composition	monoclinic angle β (experimental) [°]
Ag5Pb14Sb21S48 (fizelyite, monoclinic)	90
Cs3B13O21 (C2/c setting, 298 K)	90
Na2CoAlF7 (monoclinic weberite type (Z = 16), 298 K)	100
(BrF2)2GeF6 (monoclinic)	117
SrCoF5 (SrFeF5 type)	95
HgSb4S8 (livingstonite)	104
(Xe2F3)(AsF6)	90
TaCl4 (monoclinic)	134